Values from experiment

According to lab measurements, Pt (fcc) has a Young's modulus of 169.85 GPa. In the laboratory, BeO (ceramic, α, ~99% pure) shows a Young's modulus of 386 GPa. According to lab measurements, SiO2 (amorphous, fused silica, 73 K) has a Young's modulus of 68 GPa. In the laboratory, W (polycrystal, annealed, commercial purity) shows a Young's modulus of 411 GPa. In the laboratory, (ZrO2)0.97(Y2O3)0.03 (ceramic, sintered, density 5.966 g/cm3) shows a Young's modulus of 210 GPa. In the laboratory, Si3N4 (amorphous) shows a Young's modulus of 155 GPa. According to lab measurements, Y2O3 (ceramic, extrapolated to zero porosity, 298 K) has a Young's modulus of 185 GPa. According to lab measurements, AlN (ceramic, density 3.0 g/cm3) has a Young's modulus of 320 GPa. According to lab measurements, NbC has a Young's modulus of 539 GPa. In the laboratory, Sn (β, along [001]) shows a Young's modulus of 67.6 GPa. In the laboratory, BN (ceramic, hexagonal, hot-pressed, parallel to pressing, 623 K) shows a Young's modulus of 55.16 GPa. In the laboratory, K shows a Young's modulus of 3.4 GPa. According to lab measurements, NaClO3 (cubic, along [100]) has a Young's modulus of 39.7 GPa. According to lab measurements, Al2O3 (R-3c, alpha, sapphire, 1273 K) has a Young's modulus of 300 GPa. According to lab measurements, Al2O3 (R-3c, ceramic, α (corundum), flexural modulus, 99% Al2O3 ceramic, 1273 K) has a Young's modulus of 240 GPa. In the laboratory, Al (film, 0.51 um thick, 296 K) shows a Young's modulus of 80.9 GPa. In the laboratory, Au shows a Young's modulus of 80.6 GPa. According to lab measurements, Si3N4 (ceramic, hot pressed, about 1% Mg and Fe impurities, stress parallel to pressing direction, 1473 K) has a Young's modulus of 240 GPa. In the laboratory, Ti (α (hexagonal), 298 K) shows a Young's modulus of 115 GPa. According to lab measurements, BaF2 (polycrystal, cubic, isotropic average from single-crystal data, 293 K) has a Young's modulus of 65 GPa. In the laboratory, Al (polycrystal, average modulus, 298 K) shows a Young's modulus of 68.9 GPa. In the laboratory, MgO shows a Young's modulus of 260 GPa. In the laboratory, Y shows a Young's modulus of 67.6 GPa. According to lab measurements, Mo (Im-3m, bcc) has a Young's modulus of 327.6 GPa. According to lab measurements, Li (Im-3m, β (bcc, A2)) has a Young's modulus of 11.4 GPa. According to lab measurements, B4C (ceramic, hot pressed) has a Young's modulus of 448 GPa. In the laboratory, SiC (filament, along its axis) shows a Young's modulus of 560 GPa. In the laboratory, Mo (293 K) shows a Young's modulus of 320 GPa. According to lab measurements, Al2O3 (hexagonal) has a Young's modulus of 410 GPa. According to lab measurements, SiC (ceramic, hot-pressed) has a Young's modulus of 442 GPa. According to lab measurements, W (metallic wire) has a Young's modulus of 405 GPa. In the laboratory, C (Fd-3m, diamond, approximate) shows a Young's modulus of 1210 GPa.